HfO2 (film, cubic, Y-doped) | experimental | static permittivity 27
SiO2 (quartz, along c) | experimental | static permittivity 4.98
Ca3SnSi2O9 (ceramic, cuspidine structure, microwave frequency) | experimental | static permittivity 8.4
SrZr0.965Ti0.035O3 (ceramic, at 1.6 kHz, 293 K) | experimental | static permittivity 35.4
K0.9Ba0.1Ga1.1Ge2.9O8 (ceramic, at microwave frequency, sintered at 990 C) | experimental | static permittivity 6.6
CdSe (hexagonal, along c, 298 K) | experimental | static permittivity 10.16
Bi1.5ZnNb1.5O7 (ceramic, cubic pyrochlore, approximate value) | experimental | static permittivity 150
BeO (ceramic, at 1 MHz, commercial substrate, 298 K) | experimental | static permittivity 6.5
SiO2 (amorphous, fused quartz, at 600 GHz, 298 K) | experimental | static permittivity 3.81
Ba(BrO3)2(H2O) (powder, at 63 MHz, powder value converted to compact solid, 291 K) | experimental | static permittivity 8
SiO2 (eps33, at 94 GHz, along c, 298 K) | experimental | static permittivity 4.6
Ca(La0.5Ta0.5)O3 (ceramic, perovskite, microwave frequency) | experimental | static permittivity 23
LiNbO3 (rhombohedral, 3m, clamped, in the basal plane) | experimental | static permittivity 43
CsBr (temperature doubtful, printed as about 20 K) | experimental | static permittivity 6.6
PbMoO4 (tetragonal, in the basal plane) | experimental | static permittivity 34
CaCu3Ti4O12 (Im-3, ceramic, bulk grain response, low temperature, approximate, about 90% dense) | experimental | static permittivity 110
K0.5Na0.5NbO3 (ceramic, 298 K) | experimental | static permittivity 290
PbS (Fm-3m, halite) | experimental | static permittivity 161
Bi2O3 (ceramic, at 1 MHz, weak field, 298 K) | experimental | static permittivity 30
Ho2BaCuO5 (at 10.48 GHz) | experimental | static permittivity 15.3
Al23O27N5 (radar frequency) | experimental | static permittivity 9.3
S (aged, 100 Hz to about 1-10 MHz) | experimental | static permittivity 3.798
LaAlO3 (ceramic, at 10 GHz) | experimental | static permittivity 23.4
ZnGeP2 (along c, 300 K) | experimental | static permittivity 15
(NH4)2SO4 (deuterated (ND4), along b, 298 K) | experimental | static permittivity 10
LaAlO3 (rhombohedral perovskite, at 10 kHz, twinned crystal, 90 K) | experimental | static permittivity 23
HgS (synthetic crystal, along c, 80 K) | experimental | static permittivity 21.5
Se (amorphous) | experimental | static permittivity 6.3
TiO2 (Pbca, brookite, mean over directions) | experimental | static permittivity 78
S | experimental | static permittivity 3.44
ZrO2 | experimental | static permittivity 24
SiC (4H, 300 K) | experimental | static permittivity 9.8